{"formula": "TiBe2 (cubic)", "source": "lab-measured", "unit cell": "a = 6.448 Å"}
{"formula": "CaAl2O4 (monoclinic)", "source": "lab-measured", "unit cell": "b = 8.055 Å, c = 15.25 Å"}
{"formula": "Ca5(AsO4)3F (P63/m, svabite)", "source": "lab-measured", "unit cell": "a = 9.75 Å, c = 6.92 Å"}
{"formula": "Cs2LiGdBr6 (Fm-3m, elpasolite (cubic K2NaAlF6 type))", "source": "lab-measured", "unit cell": "a = 11.097 Å"}
{"formula": "MnBe2 (hexagonal)", "source": "lab-measured", "unit cell": "a = 4.239 Å, c = 6.924 Å"}
{"formula": "Zr0.97In0.06O2.03 (ceramic, tetragonal, fluorite-type face-centred cell)", "source": "lab-measured", "unit cell": "a = 5.08 Å, c = 5.18 Å"}
{"formula": "(NH4)2Ni(SO4)2(H2O)6 (monoclinic, H4_4)", "source": "lab-measured", "unit cell": "a = 9.186 Å, b = 12.468 Å, c = 6.242 Å"}
{"formula": "Li2GeS3 (orthorhombic)", "source": "lab-measured", "unit cell": "a = 5.9 Å, b = 17.95 Å, c = 6.81 Å"}
{"formula": "Ir3Si2 (hexagonal)", "source": "lab-measured", "unit cell": "a = 3.96 Å, c = 5.12 Å"}
{"formula": "Ti0.85Os0.15 (Im-3m, bcc)", "source": "lab-measured", "unit cell": "a = 3.21 Å"}
{"formula": "Ni52Mn25Ga23 (I4/mmm, polycrystal, D0_22 tetragonal martensite, 298 K)", "source": "lab-measured", "unit cell": "a = 3.893 Å, c = 6.512 Å"}
{"formula": "CuS (hexagonal)", "source": "lab-measured", "unit cell": "a = 3.808 Å, c = 16.463 Å"}